formula	activation energy of diffusion (measured) [eV]
Nb (implanted Li, possibly slowed by trapping; crystals and foils alike, for Li, 1133 to 1263 K)	2.1
BaF2 (vacancy component, for F, 298 to 1200 K)	0.61
Si (n-type Si, B or B2O3 coated source, for B)	3.6773
Ni (self-diffusion, lattice, for Ni)	2.7
Fe (Im-3m, α, for N)	0.77622
Mo (Im-3m, bcc, second term of two-exponential fit, for Mo, 1363 to 2723 K)	5.69
InSb (for Cd, 673 to 773 K)	1.75
Pd (Fm-3m, fcc, for D, 220 to 350 K)	0.206
CaO (heated under argon, claimed intrinsic, for Ca, 1738 to 2033 K)	2.79
Si (for Sn)	5.39
Fe (Im-3m, bcc, for C)	0.83259
Ta (Im-3m, bcc, for O)	1.1036
Cu (for H, 705 to 924 K)	0.4
Ge (for Ge, 673 to 1173 K)	3.0528
CaO (for Ca)	2.79
CdTe (chemical diffusion, after increase of Cd pressure, for Cd, 823 to 1073 K)	1.15
ZnS (0.5 atm sulfur vapor; initially wurtzite crystal, preannealed in Zn vapor, probably transformed to zincblende, for S, 973 to 1164 K)	3.4
Ti (Im-3m, β, above about 1200 C, for P)	2.4501
GaAs (interstitial, for Li)	1
Ta (α, for H)	0.12
KCl (Fm-3m, NaCl type, for K, 863 to 1013 K)	2.15
Si (neutral-defect contribution to intrinsic diffusivity, for P)	3.66
Au (for H, 773 to 1213 K)	0.245
InP (for Au)	0.48
RbBr (vacancies plus vacancy pairs, for Br, 873 to 948 K)	1.99
Cu (impurity diffusion, for Zn)	2
KCl (low-temperature range, for Tl, 498 to 823 K)	0.43
Mg (P63/mmc, hcp, for Mg, in the basal plane, 741 to 908 K)	1.4
Mg2SiO4 (both buffers together, for Mg, along [001], 1373 to 1723 K)	3.91
SiC (from vapor phase, for Ga)	5.5
Si (amorphous, film, hydrogenated a-Si:H, cathodic dc glow discharge film, for D)	1.53
Si (interstitialcy mechanism, for O)	2.44